Measured properties

Q: What magnetic order has been measured for Mn5Ge3 (P63/mcm, polycrystal, D8_8 type)?
A: ferromagnetic.

Task: give the experimental result for Pr3Tl (Pm-3m, Cu3Au type).
Answer: magnetic order ferromagnetic

Task: give the experimental result for TmMnO3 (orthorhombic perovskite, E-type).
Answer: magnetic order antiferromagnetic

Q: What magnetic order has been measured for Ni3S4 (polydymite, itinerant electron, metallic)?
A: ferrimagnetic.

Task: give the experimental result for (Cr0.975Mn0.025)2GeC (weak itinerant ferromagnet).
Answer: magnetic order ferromagnetic

Task: give the experimental result for Pr (P63/mmc, dhcp).
Answer: magnetic order antiferromagnetic

Q: What magnetic order has been measured for CoMnO2?
A: antiferromagnetic.

Q: What magnetic order has been measured for NiCl2(H2O)6 (C2/m)?
A: antiferromagnetic.

Q: What magnetic order has been measured for (Gd0.15Co0.85)0.86Mo0.14 (amorphous)?
A: ferrimagnetic.

Q: What magnetic order has been measured for TlFe4Sb12 (Im-3, filled skutterudite)?
A: ferromagnetic.

Q: What magnetic order has been measured for Sr2.04La0.96Mn2O7 (powder, n = 2 Ruddlesden-Popper, majority phase of biphasic sample, composition inferred from phase fractions)?
A: antiferromagnetic.

Q: What magnetic order has been measured for Fe2O3 (hematite, canted, weak net moment)?
A: antiferromagnetic.

Q: What magnetic order has been measured for Tb2S3 (Pnma, α)?
A: antiferromagnetic.

Q: What magnetic order has been measured for SmFeSi (P4/nmm, PbFCl type)?
A: ferromagnetic.

Q: What magnetic order has been measured for TbNiSn (Pnma, zero field)?
A: antiferromagnetic.

Q: What magnetic order has been measured for Al0.25CoCrFeNi (fcc, homogenised, 5 K)?
A: ferromagnetic.

Q: What magnetic order has been measured for CrOCl (bulk, orthorhombic layered)?
A: antiferromagnetic.

Q: What magnetic order has been measured for LaMnO3 (perovskite, A-type: ferromagnetic planes coupled antiferromagnetically)?
A: antiferromagnetic.

Task: give the experimental result for La2NiMnO6 (double perovskite, rock salt B-site order).
Answer: magnetic order ferromagnetic

Task: give the experimental result for NiS (hexagonal, NiAs-related).
Answer: magnetic order antiferromagnetic

Task: give the experimental result for Fe0.71Ni0.29 (bcc).
Answer: magnetic order ferromagnetic

Task: give the experimental result for Na2NiInF7 (canted, small spontaneous moment).
Answer: magnetic order antiferromagnetic

Task: give the experimental result for MnV2O4.
Answer: magnetic order ferrimagnetic

Task: give the experimental result for Ba(Fe0.77Ru0.23)2As2 (commensurate collinear order, coexisting with superconductivity below Tc).
Answer: magnetic order antiferromagnetic

Q: What magnetic order has been measured for CaFeAsF (powder, spin density wave)?
A: antiferromagnetic.

Q: What magnetic order has been measured for UPt3 (hexagonal)?
A: antiferromagnetic.

Task: give the experimental result for Bi0.7Pb0.3Fe0.45Cr0.25Ti0.3O3 (R3, powder, double perovskite, 298 K).
Answer: magnetic order ferrimagnetic

Task: give the experimental result for Mn3Rh (Pm-3m, Cu3Au type, triangular).
Answer: magnetic order antiferromagnetic

Task: give the experimental result for FeBe2 (Laves).
Answer: magnetic order ferromagnetic

Task: give the experimental result for ErVO3 (Pnma, GdFeO3-type perovskite, G-type spin order of V).
Answer: magnetic order antiferromagnetic

Q: What magnetic order has been measured for La0.667Sr0.333CoO3?
A: ferromagnetic.

Task: give the experimental result for Fe2O3 (α (haematite), weak ferromagnetic near 300 K).
Answer: magnetic order antiferromagnetic